When Fe3Ge (Pm-3m, cubic L1_2 (ε1), for Fe, 77 K) is measured, the quadrupole splitting is 0.26 mm/s.